Values from experiment

Measurements on Mo2C (hexagonal close-packed metal lattice) yield a Vickers hardness of 1480 kgf/mm².

By experiment, one obtains for Nb0.9947Rh0.0053 (77 K) a Vickers hardness of 221 kgf/mm².

By experiment, one obtains for Ti (commercial-purity workpiece material) a Vickers hardness of 160 kgf/mm².

Measurements on B4C (ceramic, hot pressed, approximate) yield a Vickers hardness of 3000 kgf/mm².

Measurements on Mo2N (Pm-3m, Fe4N type) yield a Vickers hardness of 1700 kgf/mm².

By experiment, one obtains for Cu3AsS4 (enargite, natural mineral, mean, parallel to cleavage) a Vickers hardness of 272 kgf/mm².

Measurements on (Co0.855Nb0.145)95B5 (amorphous) yield a Vickers hardness of 800 kgf/mm².

Measurements on Al2O3 (ceramic, laser-deposited sector of graded structure, 0.3 kgf load) yield a Vickers hardness of 2365.5 kgf/mm².

Measurements on AlCu (body-centred orthorhombic, HV0.01) yield a Vickers hardness of 794 kgf/mm².

By experiment, one obtains for Cu6Sn5 (η) a Vickers hardness of 378 kgf/mm².

Measurements on Ir (polycrystal, annealed, commercial purity) yield a Vickers hardness of 220 kgf/mm².

Measurements on TiC (Fm-3m, NaCl type, load 30 kgf) yield a Vickers hardness of 3200 kgf/mm².

Measurements on TiB2 (HV 0.05 (50 gf load)) yield a Vickers hardness of 3400 kgf/mm².

Measurements on Si3N4 (ceramic, HV1 load, structural ceramic of density 3.44 g/cm3) yield a Vickers hardness of 1670 kgf/mm².

By experiment, one obtains for Al5Nb44Ti35V5Zr11 (bcc) a Vickers hardness of 295 kgf/mm².

Measurements on Cr7C3 yield a Vickers hardness of 1700 kgf/mm².

By experiment, one obtains for Pu (P21/m, polycrystal, alpha, microhardness, 25 g load, unalloyed, 298 K) a Vickers hardness of 295 kgf/mm².

By experiment, one obtains for Al87La8Ni5 (amorphous, 298 K) a Vickers hardness of 260 kgf/mm².

Measurements on AlN (hexagonal) yield a Vickers hardness of 1230 kgf/mm².

Measurements on W ((111) face, 200 g load, grown on a Pintsch wire) yield a Vickers hardness of 410 kgf/mm².

Measurements on Cr yield a Vickers hardness of 265 kgf/mm².

Measurements on NaCl (Fm-3m, NaCl structure, bulk value, 200 g load) yield a Vickers hardness of 20 kgf/mm².

By experiment, one obtains for Mo0.8954Ir0.1046 (411 K) a Vickers hardness of 682 kgf/mm².

Measurements on CrN (film, ion-plated coating, 2-8 um thick) yield a Vickers hardness of 2400 kgf/mm².

By experiment, one obtains for Cd (10 g load, mechanically polished) a Vickers hardness of 21 kgf/mm².

By experiment, one obtains for B4C (ceramic, HV0.1 load) a Vickers hardness of 3200 kgf/mm².

By experiment, one obtains for Cr (film, chromium plate) a Vickers hardness of 800 kgf/mm².

By experiment, one obtains for Ca5(PO4)3F (apatite) a Vickers hardness of 616 kgf/mm².

Measurements on FeS2 (Pa-3, pyrite, natural, pyrite I, trace Co and Ni) yield a Vickers hardness of 1500 kgf/mm².

By experiment, one obtains for CrN (film, hard coating 3-15 um thick) a Vickers hardness of 2000 kgf/mm².

Measurements on NbC (microhardness) yield a Vickers hardness of 2400 kgf/mm².

By experiment, one obtains for NaBrO3 ((111) face, unirradiated, 50 g load) a Vickers hardness of 137 kgf/mm².